Measured properties

formula	electron mobility (lab-measured) [cm²/(V s)]
In2O3 (film, 6e+20 carriers per cm³, Sn-doped (ITO), sputtered film)	60
SiC (P63mc, 4H, approximate, in the basal plane)	800
Hg0.831Cd0.169Te (n-type, 77 K)	270000
SrTiO3 (perovskite, approximate, 298 K)	6